Reported measurements

Ca | lab-measured | transverse speed of sound 2.49 km/s
Si (polarised along [001], along [110], 298 K) | lab-measured | transverse speed of sound 5.86 km/s